- Ca2Al2.904Fe0.096Si3O12(OH) (zoisite, synthetic, 298 K): unit cell (experimental) a = 16.198 Å, b = 5.556 Å, c = 10.038 Å
- KAlP2O7 (monoclinic): unit cell (experimental) a = 7.308 Å
- MgTm (Pm-3m, CsCl type): unit cell (experimental) a = 3.749 Å
- Zr2Si (tetragonal): unit cell (experimental) c = 5.294 Å
- Gd7I12C (R-3): unit cell (experimental) a = 15.288 Å, c = 10.291 Å
- CdCs2(PO3)4: unit cell (experimental) a = 11.65 Å, b = 13.44 Å, c = 8.014 Å
- Fe (Im-3m, bcc, ferrite phase in carbon steel): unit cell (experimental) a = 2.866 Å
- KTaO3 (E2_1 (perovskite type)): unit cell (experimental) a = 3.99 Å
- BeTe (F-43m, sphalerite): unit cell (experimental) a = 5.61 Å
- Na3Cr(OH)6Mo6O18(H2O)8 (triclinic cell, 298 K): unit cell (experimental) a = 10.908 Å, b = 10.981 Å, c = 6.468 Å
- SrCo2P2 (I4/mmm, ThCr2Si2 type): unit cell (experimental) a = 3.794 Å, c = 11.61 Å
- GeSe0.775Te0.225 (cubic, 785 K): unit cell (experimental) a = 5.794 Å
- Mo0.305U0.695 (Im-3m, γ, A2): unit cell (experimental) a = 3.39 Å
- PbCa0.25Mn0.25Ta0.5O3 (pyrochlore type, anion-deficient, pseudocubic cell): unit cell (experimental) a = 10.62 Å
- MgCNi3 (powder, cubic MgCNi3 type, 298 K): unit cell (experimental) a = 3.812 Å
- BiFe0.98Mn0.02O3 (R3c, film, on 40 nm Sr2Bi4Ti5O18 buffer, mixed with Pnma phase): unit cell (experimental) a = 5.579 Å, c = 13.825 Å